Reported measurements

When Rb2PtCl6 (290.65 K) is measured, the density is 3.9 g/cm³. When CaAl2Si6O16(H2O)5 (P21, goosecreekite) is measured, the density is 2.2 g/cm³. When Sr2Nb2O7 is measured, the density is 5.1 g/cm³. When Al(OH)3 (powder, specific gravity, mineral filler) is measured, the density is 2.4 g/cm³. When Ti0.542W0.458C (solid solution) is measured, the density is 10 g/cm³. Researchers measured Nb (bcc) and found that its density is 8.6 g/cm³. Researchers measured CoAsS (cobaltite, natural mineral, specific gravity) and found that its density is 6.3 g/cm³. Researchers measured BaTi0.92Ce0.08O3 (powder, cubic, X-ray density) and found that its density is 6 g/cm³. Researchers measured U (α, 83 K) and found that its density is 19 g/cm³. When Y (α, hcp) is measured, the density is 4.5 g/cm³. When CuFeS2 (I-42d, chalcopyrite, specific gravity of mineral) is measured, the density is 4.2 g/cm³. Researchers measured Al2SiO5 (Pnnm, andalusite, approximate) and found that its density is 3.2 g/cm³.